Q: What Schottky barrier for electrons has been measured for Si ((111) face, n-type, cleaved surface, with Pt)?
A: 0.82 eV.

Task: give the experimental result for Si (n-type, with Ag).
Answer: Schottky barrier for electrons 0.79 eV

Task: give the experimental result for SiC (P63mc, (0001) face, 4H, as deposited, ideality factor 1.35, with Pd).
Answer: Schottky barrier for electrons 1.2 eV

Task: give the experimental result for SiC (P63mc, (0001) face, 4H, with Cs).
Answer: Schottky barrier for electrons 0.9 eV

Q: What Schottky barrier for electrons has been measured for GaAs (n-type, NH4OH:H2O cleaned, contact annealed at 350 C, with Au)?
A: 0.77 eV.

Task: give the experimental result for CdS (vacuum cleaved, with Ag, 300 K).
Answer: Schottky barrier for electrons 0.56 eV

Task: give the experimental result for Si (1e+17 carriers per cm³, n-type, no sputter cleaning before Nb deposition, with Nb).
Answer: Schottky barrier for electrons 0.56 eV

Task: give the experimental result for CdS (in hydrogen, with Rh).
Answer: Schottky barrier for electrons 0.75 eV

Q: What Schottky barrier for electrons has been measured for SiC (P63mc, 4H, typical value, thermionic emission analysis, with Ni2Si, 298 K)?
A: 1.6 eV.

Q: What Schottky barrier for electrons has been measured for GaP (with Ti, 300 K)?
A: 1.1 eV.

Task: give the experimental result for GaAs ((100) face, n-type, Te-doped 2e17 cm-3, hydrogen plasma cleaned, ideality factor 1.14, with Ag, 298 K).
Answer: Schottky barrier for electrons 0.81 eV

Q: What Schottky barrier for electrons has been measured for SiC (P63mc, (0001) face, 4H, n-type, contact sputtered at 200 C, with Pt)?
A: 1.4 eV.

Task: give the experimental result for GaAs (as-deposited Al film contact, with Al).
Answer: Schottky barrier for electrons 0.73 eV

Q: What Schottky barrier for electrons has been measured for Si ((111) face, n-type, polycrystalline NiSi2, with NiSi2)?
A: 0.62 eV.

Q: What Schottky barrier for electrons has been measured for ZnO (chemically cleaned, with Au)?
A: 0.65 eV.

Task: give the experimental result for GaP (with Au).
Answer: Schottky barrier for electrons 1.3 eV

Q: What Schottky barrier for electrons has been measured for SiC (P63mc, 4H, C face, zero-field barrier, with Au)?
A: 1.9 eV.

Task: give the experimental result for ZnO (film, ideality factor 2.15, MBE film on p-Si, with Au, 298 K).
Answer: Schottky barrier for electrons 0.61 eV

Q: What Schottky barrier for electrons has been measured for Sb2S3 (film, n-type, chemically deposited polycrystalline film, measured at 1 MHz, with Pt)?
A: 0.59 eV.

Task: give the experimental result for GaAs ((100) face, n-type, CE surface, with Al, 300 K).
Answer: Schottky barrier for electrons 0.73 eV

Q: What Schottky barrier for electrons has been measured for GaAs (n-type, amorphous alloy contact, annealed 350 C 3 h, with Nb47Ni53)?
A: 0.73 eV.

Q: What Schottky barrier for electrons has been measured for InP ((110) face, n-type, clean UHV-cleaved surface, with Sn)?
A: 0.35 eV.

Task: give the experimental result for ZnO (n-type, highest reported value, with Pd, 300 K).
Answer: Schottky barrier for electrons 0.68 eV

Q: What Schottky barrier for electrons has been measured for GaAs (n-type, with Ag)?
A: 1.1 eV.

Task: give the experimental result for Si ((111) face, n-type, with Mo).
Answer: Schottky barrier for electrons 0.68 eV

Q: What Schottky barrier for electrons has been measured for Si (amorphous, film, hydrogenated a-Si:H, unannealed, effective barrier, with Al)?
A: 0.75 eV.

Q: What Schottky barrier for electrons has been measured for In0.52Al0.48As (n-type, with Ti)?
A: 0.59 eV.

Q: What Schottky barrier for electrons has been measured for CdS ((10-10) face, UHV-cleaved surface, no Al interlayer, with Au, 298 K)?
A: 0.8 eV.

Task: give the experimental result for SiC (6H, 300 K value of linear temperature fit, with Co, 300 K).
Answer: Schottky barrier for electrons 1.4 eV

Task: give the experimental result for Si (n-type, reference diode, with Au).
Answer: Schottky barrier for electrons 0.76 eV

Q: What Schottky barrier for electrons has been measured for Si (n-type Si, about 0.5 ohm cm, with Ag)?
A: 0.68 eV.

Task: give the experimental result for Si (n-type, with Ni).
Answer: Schottky barrier for electrons 0.57 eV